Q: What density has been measured for FeSO4(H2O)7 (melanterite, specific gravity)?
A: 1.9 g/cm³.

Task: give the experimental result for Tb (α', orthorhombic, 220 K).
Answer: density 8.219 g/cm³